Reported measurements

## Sn (in the basal plane, 273.2 K)
Experimental results
thermal conductivity: 0.76 W/(cm K)

## KBr0.495Cl0.505 (5.2 K)
Experimental results
thermal conductivity: 0.3 W/(cm K)

## SiO2 (amorphous, fused silica, at 273 or 293 K)
Experimental results
thermal conductivity: 0.014 W/(cm K)

## Pt (purity at least 99.9%, 5 K)
Experimental results
thermal conductivity: 10 W/(cm K)